Some typical values of the forbidden gap are 0 eV for Ti₇₅Ta₂₅ and 2.21 eV for K₃Ta₂AsS₁₁.